Reported measurements

Ca3N2 (298 K) was studied experimentally, and its formation enthalpy equals -426 kJ/mol. BaPtCl6(H2O)6 (298 K) was studied experimentally, and its formation enthalpy equals -2939 kJ/mol. As measured, Cr2O3 (298 K) is found to have a formation enthalpy of -1141.3 kJ/mol. K2SO4 (298 K) was studied experimentally, and its formation enthalpy equals -1437 kJ/mol.